By experiment, one obtains for SrTiO3 (perovskite, 298 K) a static permittivity of 300.
Measurements on InP (F-43m, zincblende) yield a static permittivity of 12.
Measurements on PbZr0.55Ti0.45O3 (bulk) yield a static permittivity of 1200.
By experiment, one obtains for Bi2Ti4O11 (ceramic, at microwave frequency) a static permittivity of 47.
By experiment, one obtains for BaTiO3 (tetragonal, along c, 298 K) a static permittivity of 200.
Measurements on TiO2 (P42/mnm, rutile, along a, 298 K) yield a static permittivity of 90.
By experiment, one obtains for Ag3AsS3 (R3c, proustite, eps11, unclamped, at 20 MHz, along a) a static permittivity of 16.
Measurements on Y2O3 (film, approximate) yield a static permittivity of 20.